ZnTe (F-43m, zincblende) | experimental | spin-orbit splitting of the valence band 0.91 eV